Reported measurements

compound	activation energy of diffusion (measured) [kcal/mol]
Ti (polycrystal, β, high-activation-energy term of two-exponential fit, for V, 1173 to 1813 K)	61.5
Ti (Im-3m, β, for Sn, 1173 to 1523 K)	31.6
Zr0.9898Ta0.0102 (for Zr, 1173 to 1473 K)	26.5
PbSe (Fm-3m, rock-salt, doped with 0.5 mol% Bi2Se3, for Pb, 673 to 1073 K)	37.1
KAlSi3O8 (K-feldspar, for Sr)	68
Ti (polycrystal, β, high-activation-energy term of two-exponential fit, for Cr, 1243 to 1923 K)	65.5
Ti0.5U0.5 (γ, interdiffusion, for Ti, 1223 to 1348 K)	42
Cu0.454Ni0.546 (for Cu)	60.3